Reported measurements

composition & method & standard entropy [J/(mol K)] \\
\hline
Fe7Si8O22(OH)2 (grunerite, 298 K) & experiment & 714.6 \\